When Sc is measured, the heat of fusion is 14.2 kJ/mol.